Experiment gives K (2p1/2, for K) a core-level binding energy of 297.3 eV.
Experiments find that Al2O3 (O 1s, for O) has a core-level binding energy of 532.8 eV.
Experiment gives B2O3 (amorphous, B 1s, for B) a core-level binding energy of 193.7 eV.
Experiments find that K2SiO3 (amorphous, Si 2p, lower-energy of two components, glass, for Si) has a core-level binding energy of 101.73 eV.
Experiments find that Sn2S3 (S 2p3/2, for S) has a core-level binding energy of 161.49 eV.
Experiments find that La (3p1/2, for La) has a core-level binding energy of 1206 eV.
Experiment gives Re (4p1/2, for Re) a core-level binding energy of 517.9 eV.
Experiments find that Pd0.402Ag0.598 (3d5/2, for Pd) has a core-level binding energy of 334.8 eV.
Experiments find that C60 (fullerene solid, 1s, for C) has a core-level binding energy of 285 eV.
Experiments find that Li2S (powder, S 2p, for S) has a core-level binding energy of 160.7 eV.
Experiments find that Sr (N1 (4s), for Sr) has a core-level binding energy of 38 eV.
Experiment gives Re (O2, for Re) a core-level binding energy of 46 eV.